Experimental results

As measured, RbOH is found to have a melting point of 656 K.
As measured, U0.8Pu0.2O2 is found to have a melting point of 3053 K.
As measured, Al2O3 (R-3c, α (sapphire)) is found to have a melting point of 2326 K.
As measured, Ba3Si5O13 (incongruent) is found to have a melting point of 1696 K.
MgO (approximate) was studied experimentally, and its melting point equals 3100 K.
As measured, Cu2GeS3 (melting or peritectic decomposition) is found to have a melting point of 1221 K.
KNCS (tetragonal) was studied experimentally, and its melting point equals 446.4 K.
Cu2ZnSnSe4 (approximate) was studied experimentally, and its melting point equals 1078 K.
Te (trigonal) was studied experimentally, and its melting point equals 725 K.
NaAlSiO4 (nepheline) was studied experimentally, and its melting point equals 1750 K.
As measured, MnTe is found to have a melting point of 1438 K.
As measured, TiN is found to have a melting point of 3200 K.
Y4Al2O9 was studied experimentally, and its melting point equals 2273 K.
As measured, ICl (P21/c, β) is found to have a melting point of 287 K.
Ta was studied experimentally, and its melting point equals 3258 K.
Re was studied experimentally, and its melting point equals 3439 K.